When KH2PO4 (in the basal plane) is measured, the static permittivity is 44.